formula, source, transverse speed of sound [m/s]
"AlN (film, shear horizontal mode, sputtered c-axis normal polycrystalline film, in the basal plane)", measured, 6040
"Al2O3 (density 3.7 g/cm3, not fully dense)", measured, 5900
Al55Li35.8Cu9.2 (icosahedral quasicrystal), measured, 3700
"SiO2 (amorphous, 293 K)", measured, 3764